Experimental results

[experimental] Al4SiO8 (mullite, 298 K): elastic constant C13 = 96.1 GPa
[experimental] GaN (P63mc, wurtzite): elastic constant C13 = 108 GPa
[experimental] Al2O3 (R-3c, α, 300 K): elastic constant C13 = 112.2 GPa
[experimental] CeIrIn5 (tetragonal, 295 K): elastic constant C13 = 53.1 GPa
[experimental] (NH4)2BeF4 (230 K): elastic constant C13 = 16.6 GPa
[experimental] YLiF4 (tetragonal, 298 K): elastic constant C13 = 52.6 GPa
[experimental] PbMoO4 (I41/a, wulfenite, 298 K): elastic constant C13 = 51 GPa
[experimental] In (bct, 429.7 K): elastic constant C13 = 39.5 GPa
[experimental] TiO2 (P42/mnm, rutile): elastic constant C13 = 148 GPa
[experimental] Sn (I41/amd, white, 288 K): elastic constant C13 = 44 GPa
[experimental] CaSO4(H2O)2 (gypsum, 298 K): elastic constant C13 = 26.8 GPa
[experimental] Ga2O3 (β, 298 K): elastic constant C13 = 152 GPa
[experimental] Sb (trigonal, adiabatic, 298 K): elastic constant C13 = 26.1 GPa
[experimental] Mg (hexagonal, 298 K): elastic constant C13 = 21.4 GPa
[experimental] Mg0.8Fe0.2SiO3 (orthorhombic (bronzite)): elastic constant C13 = 54.8 GPa
[experimental] Ni2SiO4 (olivine, 298 K): elastic constant C13 = 110 GPa
[experimental] LiTaO3 (298 K): elastic constant C13 = 81.2 GPa
[experimental] SiO2 (P42/mnm, stishovite (rutile structure), 298 K): elastic constant C13 = 203 GPa
[experimental] CaSO4 (anhydrite): elastic constant C13 = 15.2 GPa
[experimental] H2O (ice I, value at 0 C of polynomial fit to measured data, 273 K): elastic constant C13 = 5.622 GPa
[experimental] LiTaO3 (constant electric field): elastic constant C13 = 81.2 GPa
[experimental] Dy (hexagonal, 4.2 K): elastic constant C13 = 19.6 GPa
[experimental] SiO2 (quartz, trigonal): elastic constant C13 = 11.9 GPa
[experimental] Al2O3 (R-3c, sapphire): elastic constant C13 = 112 GPa
[experimental] Lu (P63/mmc, hcp, 300 K): elastic constant C13 = 28 GPa
[experimental] Co (P63/mmc, hcp, 523 K): elastic constant C13 = 100.3 GPa
[experimental] Ti (hexagonal): elastic constant C13 = 62 GPa
[experimental] Y (P63/mmc, hcp, 300 K): elastic constant C13 = 21 GPa
[experimental] LiTaO3: elastic constant C13 = 83.6 GPa
[experimental] V2O3 (high-temperature metallic phase, 273 K): elastic constant C13 = 150 GPa
[experimental] ZnS (P63mc, wurtzite, 298 K): elastic constant C13 = 45.54 GPa
[experimental] Zr (P63/mmc, hcp, 1073 K): elastic constant C13 = 65.6 GPa